- NiS (precipitated): formation enthalpy (measured) -21 kcal/mol
- Rb2CO3 (298 K): formation enthalpy (measured) -273.22 kcal/mol
- HClO4(H2O) (solid, 298 K): formation enthalpy (measured) -92.1 kcal/mol
- MnAl6 (298 K): formation enthalpy (measured) -21.6 kcal/mol
- MoO2Br2 (298 K): formation enthalpy (measured) -150.4 kcal/mol
- KNO2 (298 K): formation enthalpy (measured) -88.5 kcal/mol
- Ca3Sb2: formation enthalpy (measured) -160 kcal/mol
- K4Mo(OH)4(CN)4(H2O)6: formation enthalpy (measured) -803.6 kcal/mol
- CuBr (298 K): formation enthalpy (measured) -27 kcal/mol
- Al2O3 (ϱ, 298 K): formation enthalpy (measured) -391 kcal/mol
- B2O3 (crystalline, 298 K): formation enthalpy (measured) -304.1 kcal/mol
- Li2O2 (298 K): formation enthalpy (measured) -151.9 kcal/mol